## Ta2C (P-3m1, β, hexagonal)
Measured results
unit cell: a = 3.103 Å, c = 4.938 Å

## Li2Mg3Al2Si8O22(OH)2 (holmquistite, 298 K)
Measured results
unit cell: a = 18.29 Å, b = 17.67 Å, c = 5.28 Å

## Ga5.2Mn (ω)
Measured results
unit cell: a = 8.842 Å, b = 8.974 Å, c = 9.94 Å

## Cd0.96Zn0.04Te (approximate)
Measured results
unit cell: a = 6.46 Å

## NaPbBiTeO6 (cubic)
Measured results
unit cell: a = 8.24 Å

## Al9Ni2 (monoclinic, metastable, rapidly solidified alloy)
Measured results
unit cell: b = 6.17 Å, c = 6.12 Å

## LuCoSn (TiNiSi type)
Measured results
unit cell: a = 7.018 Å, b = 4.462 Å, c = 7.424 Å

## Cr2O3
Measured results
unit cell: a = 4.961 Å, c = 13.599 Å

## LiCa4(BN2)3 (cubic)
Measured results
unit cell: a = 7.105 Å

## CdI2 (P-3m1, CdI2 type)
Measured results
unit cell: c = 6.835 Å

## TlMnF4(H2O) (298 K)
Measured results
unit cell: a = 13.784 Å, b = 6.631 Å, c = 10.538 Å

## Sn (I41/amd, βSn, Sn phase in Ni-P-Sn sample annealed at 200 °C)
Measured results
unit cell: c = 3.182 Å

## TaC0.70 (Fm-3m, B1)
Measured results
unit cell: a = 4.41 Å

## Ca5(PO4)3F (P63/m, fluorapatite, natural mineral, minor REE and Cl)
Measured results
unit cell: a = 9.391 Å, c = 6.878 Å

## Ti2AlN (H phase)
Measured results
unit cell: a = 2.991 Å, c = 13.619 Å

## NiAl2O4 (Fd-3m, powder, spinel, quenched from 1273 K, 294 K)
Measured results
unit cell: a = 8.048 Å

## Mg2Ge (Fm-3m, antifluorite)
Measured results
unit cell: a = 6.385 Å

## Pr3Si2 (P4/mbm, U3Si2 type)
Measured results
unit cell: a = 7.75 Å, c = 4.38 Å

## NpFe2Si2 (I4/mmm, ThCr2Si2 type)
Measured results
unit cell: a = 3.87 Å

## Cd3Mg (P63/mmc, Ni3Sn type)
Measured results
unit cell: a = 6.26 Å, c = 5.07 Å

## Bi2O3 (P-4b2, β)
Measured results
unit cell: a = 10.95 Å, c = 5.63 Å

## Ru2Si3 (orthorhombic Ru2Si3 type, 300 K)
Measured results
unit cell: a = 11.057 Å, b = 8.934 Å, c = 5.533 Å

## Au2Mn (I4/mmm, powder, body-centred tetragonal)
Measured results
unit cell: a = 3.363 Å

## MgSe (Fm-3m, rock-salt)
Measured results
unit cell: a = 5.452 Å